Experimental results

composition	transition pressure (experimental) [kbar]
InSb (F-43m, zincblende, to body-centered tetragonal, metallic)	23
Tl (298 K)	36.7
SnTe (to high-pressure phase)	14
RbCl (298 K)	4.9
CeP (Fm-3m, B1, from B1 with delocalized f electrons to B2)	150
KMnO4 (I, orthorhombic, to II, average over temperature)	16
TeO2 (paratellurite, shear instability, between tetragonal and orthorhombic structures, 298 K)	9
ZnSiO3 (R-3, ilmenite, approximate; decomposes to rocksalt ZnO plus stishovite, 1273 K)	200